Experimental results

Q: What bulk modulus has been measured for SiO2 (P42/mnm, stishovite)?
A: 313 GPa.